The energy gap is 0 eV for PRhTa and 2.4 eV for calcium tantalum oxynitride (CaTaO2N).